Reported measurements

- Cr2CuO4 (Fd-3m, spinel): unit cell (experimental) a = 8.35 Å
- Ti0.25Pt0.75O2 (powder, orthorhombic CaCl2 type): unit cell (experimental) a = 4.479 Å, b = 4.58 Å, c = 3.113 Å
- Cu2Mg2(PO4)2(OH)2(H2O)5 (nissonite): unit cell (experimental) a = 22.58 Å, b = 5.027 Å, c = 10.514 Å
- La0.91Bi0.21Sc2.88(BO3)4 (R32, huntite-family, R32): unit cell (experimental) a = 9.837 Å, c = 7.986 Å
- Cs2Pt2(NO2)2(NH3)2Br6: unit cell (experimental) a = 15.769 Å, b = 10.15 Å, c = 5.82 Å
- TiN (fcc, precipitates in N-implanted Ti alloy, coherent with matrix): unit cell (experimental) a = 4.2 Å
- Sm6Al3.33S14 (Ce6Al3.33S14 type): unit cell (experimental) a = 9.79 Å, c = 6.06 Å
- Yb0.8Tm0.2S (Fm-3m, film, NaCl type): unit cell (experimental) a = 5.61 Å
- AgGaSe2: unit cell (experimental) a = 5.992 Å
- Eu8Ga16Ge30 (clathrate type I, 298 K): unit cell (experimental) a = 10.689 Å
- Ni(OH)2 (β): unit cell (experimental) a = 3.12 Å, c = 4.6 Å
- Nd0.5Sr0.5MnO3 (polycrystal, orthorhombic perovskite): unit cell (experimental) a = 5.426 Å, b = 7.634 Å, c = 5.475 Å
- HoB2 (P6/mmm, AlB2 type): unit cell (experimental) a = 3.273 Å
- PbNb2S5 (orthorhombic): unit cell (experimental) c = 35.84 Å
- Ti2O3 (R-3c, corundum, 296 K): unit cell (experimental) a = 5.157 Å, c = 13.61 Å
- (NH4)2Fe(SO4)2(H2O)6 (Tutton salt): unit cell (experimental) a = 9.32 Å, b = 12.65 Å, c = 6.24 Å